{"formula": "Ca2Sn(Al2Si6O18)(OH)2(H2O)2 (eakerite)", "source": "measured", "unit cell": "a = 15.89 Å, b = 7.72 Å, c = 7.44 Å"}
{"formula": "AgBiS2 (LiFeO2 type)", "source": "measured", "unit cell": "a = 5.648 Å"}
{"formula": "K2Cd(CN)4 (Fd-3m, H1_1 (spinel type))", "source": "measured", "unit cell": "a = 12.87 Å"}
{"formula": "Al2CuLi (T1 (hexagonal))", "source": "measured", "unit cell": "a = 4.97 Å, c = 9.35 Å"}
{"formula": "AlMn3C (Pm-3m, E2_1)", "source": "measured", "unit cell": "a = 3.872 Å"}
{"formula": "FeSb (hexagonal)", "source": "measured", "unit cell": "a = 4.064 Å"}
{"formula": "K(IF5)3F", "source": "measured", "unit cell": "b = 13.638 Å, c = 13.421 Å"}
{"formula": "SmH2 (Fm-3m, CaF2 type)", "source": "measured", "unit cell": "a = 5.363 Å"}
{"formula": "Ni (film, Ni coating on stainless steel, before CVD)", "source": "measured", "unit cell": "a = 3.522 Å"}
{"formula": "U (Im-3m, γ, bcc, above 776 C)", "source": "measured", "unit cell": "a = 3.524 Å"}
{"formula": "YbGaZnO4 (R-3m, (1,1)-type)", "source": "measured", "unit cell": "a = 3.414 Å"}
{"formula": "BaTiO3 (pseudo-cubic perovskite, pseudo-cubic cell)", "source": "measured", "unit cell": "a = 4.03 Å"}
{"formula": "Pu (polycrystal, δ' (body-centered tetragonal), high purity, 723 K)", "source": "measured", "unit cell": "a = 3.326 Å, c = 4.463 Å"}
{"formula": "Cu5DyS4 (hexagonal Cu5RTe4 type)", "source": "measured", "unit cell": "a = 11.65 Å, c = 6.45 Å"}
{"formula": "HoVB4 (YCrB4 type, 298 K)", "source": "measured", "unit cell": "c = 3.438 Å"}
{"formula": "TaC0.74 (Fm-3m, cubic B1)", "source": "measured", "unit cell": "a = 4.412 Å"}
{"formula": "NaAlSi3O8 (high albite (analbite), 298 K)", "source": "measured", "unit cell": "a = 8.16 Å, b = 12.87 Å, c = 7.106 Å"}
{"formula": "CdY4S7 (Y5S7 type)", "source": "measured", "unit cell": "a = 12.79 Å"}
{"formula": "KGaO2", "source": "measured", "unit cell": "a = 5.52 Å, b = 11.08 Å, c = 15.82 Å"}
{"formula": "Hg3Pb16Sb18S46 (marrucciite, monoclinic)", "source": "measured", "unit cell": "a = 48.32 Å"}
{"formula": "Be2W (P63/mmc, C14)", "source": "measured", "unit cell": "c = 7.333 Å"}
{"formula": "ReSi2 (I4/mmm, C11)", "source": "measured", "unit cell": "a = 3.12 Å, c = 7.66 Å"}
{"formula": "Ca3SiO5 (alite M1)", "source": "measured", "unit cell": "a = 27.874 Å, b = 7.059 Å, c = 12.258 Å"}
{"formula": "Pt5Zn22 (D8_1-3)", "source": "measured", "unit cell": "a = 18.08 Å"}